Experimental results

[measured] Ti (1400 K): thermal conductivity = 24 W/(m K)
[measured] CrN: thermal conductivity = 8.8 W/(m K)